Experimental results

Task: give the experimental result for Be3Al2Si6O18 (at 589 nm, beryl, colourless, in the basal plane, 293 K).
Answer: refractive index 1.574

Q: What refractive index has been measured for Al2O3 (sapphire, Ti-doped, in 700-1100 nm laser range)?
A: 1.76.

Q: What refractive index has been measured for Mg3B7O13Cl (at 589 nm, least principal value)?
A: 1.6622.

Task: give the experimental result for GaF3 (at 589 nm).
Answer: refractive index 1.438

Task: give the experimental result for K3Li2Nb5O15 (tungsten bronze type, in the basal plane).
Answer: refractive index 2.28

Q: What refractive index has been measured for Ca5(PO4)3(OH) (at 589 nm, hydroxylapatite, natural mineral, Holly Springs, along c)?
A: 1.644.

Q: What refractive index has been measured for PbSO4 (Pnma, at 686.7 nm, anglesite, middle principal value, 293 K)?
A: 1.8734.

Q: What refractive index has been measured for LiNbO3 (at 193 nm, 298 K)?
A: 1.9.